{"formula": "Bi1.7Pb0.3Sr2Ca2Cu3O10 (film, Bi-2223, annealed film on MgO, nominal composition)", "source": "experimental", "unit cell": "c = 36.5 Å"}
{"formula": "SrPt5 (P6/mmm, Cu5Ca type)", "source": "experimental", "unit cell": "a = 5.397 Å, c = 4.364 Å"}